By experiment, one obtains for KNbO3 (tetragonal) a spontaneous polarisation of 37 μC/cm².
By experiment, one obtains for BaTiO3 (remanent, approximate) a spontaneous polarisation of 22 μC/cm².